Measured properties

Experiment gives (Ca2SiO4)6(H2O)7 (298 K) a standard entropy of 964 J/(mol K).

Experiment gives Ba (298 K) a standard entropy of 62 J/(mol K).

Experiments find that Mo2C (298 K) has a standard entropy of 66 J/(mol K).

Experiment gives U3Sb4 (298.15 K) a standard entropy of 350 J/(mol K).

Experiment gives ThSi2 (298 K) a standard entropy of 89 J/(mol K).

Experiments find that Ge3N4 has a standard entropy of 155 J/(mol K).

Experiment gives Fe2O3 (gamma, 298 K) a standard entropy of 92 J/(mol K).

Experiment gives Y (298 K) a standard entropy of 44 J/(mol K).

Experiments find that BeCl2 (α) has a standard entropy of 83 J/(mol K).

Experiments find that VO (Fm-3m, NaCl type, 298.15 K) has a standard entropy of 39 J/(mol K).

Experiment gives LuF3 (orthorhombic) a standard entropy of 96 J/(mol K).

Experiment gives UO2.33 (cubic, 298 K) a standard entropy of 84 J/(mol K).

Experiments find that TiO2 (rutile, 298 K) has a standard entropy of 50 J/(mol K).

Experiments find that B (amorphous, 298 K) has a standard entropy of 6.5 J/(mol K).

Experiment gives CdS (hexagonal, 298 K) a standard entropy of 71 J/(mol K).

Experiments find that MnS (Fm-3m, alabandite, 298.15 K) has a standard entropy of 80 J/(mol K).

Experiments find that VBr3 (hexagonal, 298 K) has a standard entropy of 142 J/(mol K).

Experiment gives FeAl2O4 (hercynite, 298 K) a standard entropy of 117 J/(mol K).

Experiments find that Cu (Fm-3m, fcc, 298.15 K) has a standard entropy of 33 J/(mol K).

Experiment gives AuCl3 (298 K) a standard entropy of 148 J/(mol K).

Experiments find that MoO3 (298.15 K) has a standard entropy of 78 J/(mol K).

Experiment gives SeO2 (298 K) a standard entropy of 67 J/(mol K).

Experiment gives CaSO4 (anhydrite, 298 K) a standard entropy of 105 J/(mol K).

Experiment gives HgSO4 (298 K) a standard entropy of 140 J/(mol K).